Experimental results

[measured] W (Im-3m, bcc): shear modulus = 160.6 GPa
[measured] SiC (ceramic, alpha, sintered, 1273 K): shear modulus = 169 GPa
[measured] Si3N4 (ceramic, β, sintered with 2 wt% Al2O3 and 6 wt% Y2O3, over 99.5% dense): shear modulus = 120 GPa
[measured] Ti (from measured Young's modulus and Poisson's ratio, 298 K): shear modulus = 44 GPa
[measured] Fe (298 K): shear modulus = 85.4 GPa
[measured] Zr: shear modulus = 33 GPa
[measured] Cu (along [111]): shear modulus = 30.1 GPa
[measured] Al (typical value): shear modulus = 26 GPa
[measured] Fe (ferromagnetic, relaxed, resolved along <111> on {110}, {211} or {321}): shear modulus = 64.8 GPa
[measured] Ti (P63/mmc, α, hcp): shear modulus = 40 GPa
[measured] Fe3Al2(SiO4)3 (almandine garnet): shear modulus = 99 GPa
[measured] SrCl2 (Fm-3m, fluorite, Hill average of single-crystal constants, 300 K): shear modulus = 14.34 GPa
[measured] Fe (Im-3m, α bcc): shear modulus = 82 GPa
[measured] Cu (polycrystal, 298 K): shear modulus = 45.4 GPa
[measured] Pr2Fe14B (polycrystal, isotropic, hot-pressed melt-spun material, 300 K): shear modulus = 58.4 GPa
[measured] CsBr (polycrystal, cubic, polycrystalline average calculated from single-crystal elastic data, 293 K): shear modulus = 8.8 GPa
[measured] Pr2Fe14B (polycrystal, isotropic, hot-pressed melt-spun, 300 K): shear modulus = 58.4 GPa
[measured] Au (fcc, low-temperature limit): shear modulus = 29.23 GPa
[measured] Mn: shear modulus = 76.5 GPa
[measured] Ag (silver, Hill average from single-crystal moduli, 298 K): shear modulus = 29.2 GPa
[measured] CdGeAs2: shear modulus = 28 GPa
[measured] ZnS (polycrystal, cubic, isotropic average from single-crystal data, 293 K): shear modulus = 33 GPa
[measured] (NH4)2SnCl6 (Hill average of single-crystal elastic constants, 292 K): shear modulus = 8.5 GPa
[measured] SiO2 (low cristobalite): shear modulus = 39.1 GPa